Experimental results

As measured, TiO2 (P42/mnm, rutile) is found to have a heat of fusion of 66.9 kJ/mol.

U0.8Pu0.2O2 was studied experimentally, and its heat of fusion equals 77.37 kJ/mol.

NH4NO3 (solid) was studied experimentally, and its heat of fusion equals 5.86 kJ/mol.

As measured, SnF4 is found to have a heat of fusion of 27.6 kJ/mol.

As measured, UO2Cl2 is found to have a heat of fusion of 44.06 kJ/mol.

Y was studied experimentally, and its heat of fusion equals 11.28 kJ/mol.

CdF2 was studied experimentally, and its heat of fusion equals 22.6 kJ/mol.

As measured, P4 (P4) is found to have a heat of fusion of 2.51 kJ/mol.

Cu (Fm-3m, fcc) was studied experimentally, and its heat of fusion equals 12.97 kJ/mol.

H2O (ice) was studied experimentally, and its heat of fusion equals 6.018 kJ/mol.

Mg (hcp, 99.93% Mg) was studied experimentally, and its heat of fusion equals 8.786 kJ/mol.

AgCl was studied experimentally, and its heat of fusion equals 13.054 kJ/mol.

As measured, TlCl is found to have a heat of fusion of 15.6 kJ/mol.

Ti (β) was studied experimentally, and its heat of fusion equals 15.5 kJ/mol.

As measured, Sr(NO3)2 is found to have a heat of fusion of 49 kJ/mol.

Nb (bcc) was studied experimentally, and its heat of fusion equals 30 kJ/mol.